Experimental results

By experiment, one obtains for BaBr2(H2O)2 a unit cell of a = 10.449 Å, b = 7.204 Å, c = 8.385 Å.
By experiment, one obtains for Ce (Fm-3m, fcc (α), 77 K) a unit cell of a = 4.85 Å.
Measurements on Na (Im-3m, bcc) yield a unit cell of a = 4.235 Å.
By experiment, one obtains for Sm2O2SO4 (powder, orthorhombic) a unit cell of a = 4.218 Å.
Measurements on Y7O6F9 (vernier structure, n = 7) yield a unit cell of a = 5.423 Å, b = 38.624 Å, c = 5.527 Å.
By experiment, one obtains for (BH2NH2)3 (orthorhombic, 180 K) a unit cell of a = 4.383 Å, b = 12.193 Å, c = 11.18 Å.
Measurements on NaAlSi3O8 (albite) yield a unit cell of a = 8.12 Å, b = 12.76 Å, c = 7.16 Å.
Measurements on AuAl2 (Fm-3m, CaF2 type) yield a unit cell of a = 5.999 Å.